Values from experiment

Q: What linear thermal expansion coefficient has been measured for C (Fd-3m, film, diamond, CVD diamond, 500 K)?
A: 2.7 10⁻⁶/K.